As measured, Fe0.35V2O5 (C2/m, powder, θ, first of two doublets, for Fe, 293 K) is found to have a quadrupole splitting of 1.1 mm/s.
FeSO4(H2O)7 (for Fe, 77 K) was studied experimentally, and its quadrupole splitting equals 3.6 mm/s.
As measured, FeSe2 (marcasite, octahedral Fe2+, for Fe, 298 K) is found to have a quadrupole splitting of 0.58 mm/s.
SnO2 (bulk sample, for Sn, 295 K) was studied experimentally, and its quadrupole splitting equals 0.56 mm/s.
As measured, Eu0.6Gd0.4FeO3 (for Fe, 298 K) is found to have a quadrupole splitting of 0.02 mm/s.
FeSi2 (film, β, orthorhombic, first Fe site, for Fe) was studied experimentally, and its quadrupole splitting equals 0.53 mm/s.
As measured, Os (189Os 69.6 keV transition, given as e2qQ/4 of the 3/2 ground state, for Os) is found to have a quadrupole splitting of 0.77 mm/s.
As measured, EuFeO3 (for Eu, 297.5 K) is found to have a quadrupole splitting of 6.09 mm/s.
Ca2Fe2O5 (tetrahedral site, for Fe, 4.2 K) was studied experimentally, and its quadrupole splitting equals 1.38 mm/s.
As measured, FeS2 (marcasite, for Fe) is found to have a quadrupole splitting of 0.5 mm/s.
Sr0.7Nd0.3Fe11.7Co0.3O19 (P63/mmc, powder, magnetoplumbite, 4f2 site, for Fe, 298 K) was studied experimentally, and its quadrupole splitting equals 0.05 mm/s.
CsSnF3 (for Sn, 80 K) was studied experimentally, and its quadrupole splitting equals 2 mm/s.